composition & method & Néel temperature [K] \\
\hline
NaFeGe2O6 (C2/c, powder, pyroxene, incommensurate helical order) & experiment & 13 \\
Mn3Pt (Pm-3m, Cu3Au type, collinear antiferromagnetic to paramagnetic transition) & experiment & 475 \\